Values from experiment

[lab-measured] SiO2 (α-quartz, 293 K): volume thermal expansion coefficient = 34.96 10⁻⁶/K
[lab-measured] Na (160 K): volume thermal expansion coefficient = 180 10⁻⁶/K